Nb5Ge3 is a metal ($E_g$ = 0 eV). For HfNb, the band gap is zero.